composition	unit cell (experimental)
PbLa2S4 (I-43d, cubic, Th3P4 type)	a = 8.767 Å